- S: unit cell (experimental) a = 10.44 Å
- Zr4Os2C (Fd-3m, eta (filled Ti2Ni type)): unit cell (experimental) a = 12.41 Å
- Ce (P63/mmc, β, double hcp (ABAC), phase stable -150 to -10 C): unit cell (experimental) a = 3.68 Å, c = 11.92 Å
- ZnSb2O4 (PbPb2O4 type): unit cell (experimental) a = 8.508 Å, c = 5.932 Å
- Fe0.93O (wustite): unit cell (experimental) a = 4.292 Å
- BaSiF6 (TlSbF6 type): unit cell (experimental) a = 7.18 Å, c = 7.01 Å
- Pb4Sb6S13 (robinsonite, monoclinic): unit cell (experimental) b = 3.98 Å
- Rb3TaO4 (face-centered cubic): unit cell (experimental) a = 8.9 Å
- Cu2SiS3 (P63mc, wurtzite, high-temperature modification): unit cell (experimental) a = 3.684 Å
- CsSnBr3 (perovskite, doubled cell, twice the simple cubic perovskite cell edge): unit cell (experimental) a = 11.6 Å
- PuB2 (P6/mmm, C32 (AlB2 type)): unit cell (experimental) a = 3.186 Å, c = 3.949 Å
- Nd(PO3)3 (orthorhombic): unit cell (experimental) a = 11.172 Å, b = 8.533 Å, c = 7.284 Å